Reported measurements

According to lab measurements, Ni3Si2 (hexagonal) has a unit cell of a = 7.63 Å, c = 9.57 Å.
According to lab measurements, Li2B4O7 has a unit cell of c = 10.26 Å.
According to lab measurements, HfS2 (hexagonal) has a unit cell of a = 3.64 Å.
In the laboratory, PuOCl (P4/nmm, PbFCl type) shows a unit cell of a = 4 Å, c = 6.78 Å.
In the laboratory, PdPAs (PdP2 type, 298 K) shows a unit cell of a = 6.88 Å, b = 6.03 Å, c = 6.41 Å.
According to lab measurements, LaCu2Sn2 (P4/nmm, CaBe2Ge2 type) has a unit cell of a = 4.485 Å, c = 10.523 Å.
In the laboratory, LiGa (Fd-3m, NaTl type, measured at 300 K, corrected to 10 K for thermal expansion, 10 K) shows a unit cell of a = 6.15 Å.
According to lab measurements, Ni10P3Sn5 (Ni10P3Sn5 type, triclinic) has a unit cell of c = 10.109 Å.
According to lab measurements, GeBi4Te7 (hexagonal) has a unit cell of a = 4.352 Å.
According to lab measurements, Mn2GeSe4 (orthorhombic) has a unit cell of a = 13.35 Å, b = 7.765 Å, c = 6.307 Å.
According to lab measurements, ZnF2 (tetragonal) has a unit cell of a = 4.73 Å, c = 3.146 Å.
In the laboratory, Zr2Na(PO4)3 (R-3c, rhombohedral) shows a unit cell of a = 8.78 Å, c = 22.71 Å.
According to lab measurements, Tl4P4O12 (P-421c) has a unit cell of a = 7.635 Å, c = 11.087 Å.
In the laboratory, SrFeAl2Cr9O19 (P63/mmc, powder, magnetoplumbite) shows a unit cell of a = 5.769 Å, c = 22.484 Å.
In the laboratory, KNdO2 (R-3m, powder, α-NaFeO2 type) shows a unit cell of a = 3.59 Å, c = 18.65 Å.
In the laboratory, Ba0.5Ca0.2Sr0.3TiO3 (ceramic, cubic, 298 K) shows a unit cell of a = 3.942 Å.
In the laboratory, MnWO4 (hübnerite) shows a unit cell of a = 4.85 Å, b = 5.77 Å, c = 4.98 Å.
According to lab measurements, Cd3(Cr(CN)6)2(H2O)6 (powder) has a unit cell of a = 10.953 Å.
According to lab measurements, Y3Ni13B2 (P6/mmm, 298 K) has a unit cell of a = 4.952 Å.
According to lab measurements, LaWO0.6N2.4 (I-4, perovskite-related) has a unit cell of a = 5.652 Å, c = 8.008 Å.
In the laboratory, Pr0.75Na0.25Mn0.98Fe0.02O3 (powder, orthorhombic perovskite, 298 K) shows a unit cell of a = 5.467 Å, b = 5.447 Å, c = 7.677 Å.
According to lab measurements, K2Ni2O5 (tetragonal) has a unit cell of a = 4.93 Å, c = 6.1 Å.
In the laboratory, Nd3Ga5O12 (Ia-3d, garnet, bulk) shows a unit cell of a = 12.506 Å.
In the laboratory, Li0.951Ni1.049O2 (R-3m, α-NaFeO2 type) shows a unit cell of a = 2.881 Å, c = 14.201 Å.